Table 6. Forbidden gap of some solids
Material	$E_g$ (eV)
EuFBiS₂	0
Bi₂Mo₂O₉	3.1